| Crystal | Eg (eV) |
|---|---|
| MgSiP₂ | 2.03 |
| LaPdSi₃ | 0 |